Researchers measured HoTl3 (Pm-3m, ordered Cu3Au type) and found that its unit cell is a = 4.67 Å. Researchers measured Na3B3O6 (R-3c, F5_13 type) and found that its unit cell is a = 11.94 Å, c = 6.49 Å. When FeNi2S4 (Fd-3m, violarite, natural mineral, variable) is measured, the unit cell is a = 9.45 Å. When Cs2AgCeCl6 (Fm-3m, elpasolite (cubic K2NaAlF6 type)) is measured, the unit cell is a = 10.91 Å. When (PbSe)1.14(NbSe2)1 (powder, orthorhombic misfit layer, PbSe sublattice) is measured, the unit cell is a = 6.01 Å, b = 6.05 Å, c = 24.91 Å. Researchers measured CeCo4B4 (P42/nmc, 298 K) and found that its unit cell is a = 5.06 Å. Researchers measured Sb2NiO4 (tetragonal) and found that its unit cell is a = 8.37 Å, c = 5.92 Å. Researchers measured CsNi0.8Cd0.2F3 (P63/mmc, 10L hexagonal perovskite) and found that its unit cell is c = 25.21 Å. Researchers measured TiS2 (along c) and found that its unit cell is c = 5.7 Å. When Ni5P4 (P63mc, Ni5P4 type) is measured, the unit cell is a = 6.8 Å. Researchers measured CaFCl (P4/nmm, rorisite) and found that its unit cell is a = 3.89 Å, c = 6.81 Å. Researchers measured Zr2Si (tetragonal) and found that its unit cell is c = 5.29 Å. When InVO4 is measured, the unit cell is a = 5.75 Å, b = 8.55 Å, c = 6.6 Å. Researchers measured (H3O)Mg(H2O)2(BP2O8)(H2O) (hexagonal) and found that its unit cell is a = 9.45 Å, c = 15.76 Å. Researchers measured RbCd4Ga5Se12 (rhombohedral, hexagonal axes) and found that its unit cell is a = 14.36 Å, c = 9.77 Å. Researchers measured CuGaSe2 (film, chalcopyrite, sphalerite subcell, spray-pyrolysed) and found that its unit cell is a = 5.6 Å. Researchers measured Tl3Co(NO2)6 (J2_1 or related) and found that its unit cell is a = 10.72 Å. Researchers measured Mg2Cu (orthorhombic) and found that its unit cell is a = 5.28 Å, b = 9.07 Å, c = 18.25 Å. When Rb0.30MoO3 (blue bronze) is measured, the unit cell is b = 7.56 Å, c = 10.04 Å. When CrP (MnP type, setting with c as NiAs-type hexagonal axis, 298 K) is measured, the unit cell is a = 3.11 Å, b = 6.02 Å, c = 5.36 Å. Researchers measured NaAl2AlSi3O10(OH)2 (paragonite, 2M1 mica) and found that its unit cell is a = 5.13 Å, b = 8.89 Å, c = 19.32 Å. Researchers measured InSeBr (R-3m, CdCl2 type) and found that its unit cell is a = 3.94 Å, c = 19.13 Å. When Cu3.4Fe0.6S4 (P-3m1, nukundamite) is measured, the unit cell is a = 3.78 Å, c = 11.2 Å. When GdCuAl (P-62m, Fe2P type) is measured, the unit cell is a = 7.08 Å, c = 4.06 Å.